Task: give the experimental result for SiO2 (amorphous, fused silica).
Answer: nanoindentation hardness 8 GPa